composition	density (experimental) [g/cm³]
NaK2InSb2 (calculated from X-ray cell)	3.8
Tb2(MoO4)3(H2O)4 (powder, approximate, read from a figure)	4.1
CrSi (P213, B20)	5.4
Pu (Im-3m, ε, bcc, 783 K)	16
AlO(OH) (Pnma, diaspore, natural crystal, Turkey)	3.4
KAlSi3O8 (orthoclase, 298 K)	2.6
MgAl2O4 (Fd-3m, spinel, specific gravity, natural gem)	3.6
SiO2 (β-cristobalite)	2.2
Mg2SiO4 (Fd-3m, γ spinel, magnesium end-member, 298 K)	3.5
Bi (native mineral, specific gravity)	9.7
Ge (from the lattice constant)	5.3
Na3Mg(PO4)(CO3) (P21/m, bradleyite, calculated from X-ray cell)	2.7
MgSO4(H2O)3 (Pbca)	2.1
BaMnSnS4 (orthorhombic, X-ray density)	3.8
HoN	10
Mg(UO2)2(PO4)1.64(AsO4)0.36(H2O)10 (saléeite, natural mineral, As:P = 1:4.5)	3.3
Ca2Al2SiO7 (gehlenite, 298 K)	3
LaC2 (I4/mmm, CaC2 type)	5.3
Ca2SiO4 (293 K)	3.3
FeCl3 (molysite, 298 K)	2.9
AmBr2 (P4/n, SrBr2 type)	7
Fe2SiO4 (fayalite, given as specific gravity)	4.4
ZnAl2Te4 (defect chalcopyrite (uncertain))	5
CaCl2(H2O)2	1.8